According to lab measurements, EuTiO3 (perovskite) has a unit cell of a = 3.897 Å.

According to lab measurements, Nb2O5 (monoclinic) has a unit cell of b = 3.824 Å, c = 19.37 Å.

According to lab measurements, AlF3 (P63/mmc, γ, hexagonal) has a unit cell of a = 6.93 Å, c = 7.125 Å.

In the laboratory, Ca8.83Sr1.17(PO4)6F2 (P63/m, apatite) shows a unit cell of a = 9.416 Å, c = 6.924 Å.